Laboratory data

By experiment, one obtains for La0.6Sr0.4FeO2.830 (powder, air-quenched from 1300 C, nearly cubic, hexagonal axes, 298 K) a unit cell of a = 5.531 Å, c = 13.557 Å.
Measurements on Ag0.88Ce3GeS7 (hexagonal, along c) yield a unit cell of c = 5.843 Å.
By experiment, one obtains for NH4Al(SO4)2(H2O)12 (Pa-3, alum) a unit cell of a = 12.242 Å.
By experiment, one obtains for ZnFe2O4 (Fd-3m, spinel) a unit cell of a = 8.474 Å.
Measurements on Sm2Pb(SiSe4)2 (trigonal) yield a unit cell of a = 9.262 Å, c = 27.487 Å.
By experiment, one obtains for CeRu2Ge2 (I4/mmm, CeAl2Ga2 type) a unit cell of a = 4.27 Å, c = 10.088 Å.
By experiment, one obtains for CaAl2Si2O8 (monoclinic (pseudo-orthorhombic)) a unit cell of a = 8.228 Å, b = 8.621 Å, c = 4.827 Å.
By experiment, one obtains for TlMnF4(H2O) (C2/c setting, 298 K) a unit cell of a = 13.784 Å, b = 6.631 Å, c = 10.537 Å.
By experiment, one obtains for Pr9O16 (triclinic, fluorite-related subcell) a unit cell of a = 5.478 Å, b = 5.482 Å, c = 5.496 Å.
Measurements on Ni72.3P20.4Sn7.3 (Fm-3m, T2, C6Cr23 type, composition by EDX/WDS, annealed at 850 C) yield a unit cell of a = 11.111 Å.
Measurements on CuTi (γ, tetragonal) yield a unit cell of a = 3.108 Å, c = 5.887 Å.
By experiment, one obtains for Al9Fe2 (Al9Co2 type, metastable phase) a unit cell of a = 8.69 Å, b = 6.35 Å, c = 6.32 Å.
By experiment, one obtains for HfS2 (P-3m1) a unit cell of c = 5.842 Å.
By experiment, one obtains for InSc3 (P63/mmc, D0_19) a unit cell of a = 6.421 Å, c = 5.183 Å.
Measurements on Pb14Sb30O5S54 (scainiite, monoclinic) yield a unit cell of a = 51.996 Å.
By experiment, one obtains for PbMoO4 (I41/a, wulfenite) a unit cell of a = 5.436 Å, c = 12.068 Å.